| compound | elastic constant C44 [GPa], measured |
|---|---|
| LiF (Fm-3m, NaCl type, 298 K) | 64 |
| Cd | 20 |
| BN (P63/mmc, hexagonal, pyrolytic) | 2.5 |
| SiO2 (trigonal) | 57 |
| Re (hcp, lowest temperature with data) | 168 |
| RbBr (Fm-3m, rock salt) | 3.9 |
| Fe (Im-3m, bcc, adiabatic, 300 K) | 117 |
| MgO (296 K) | 156 |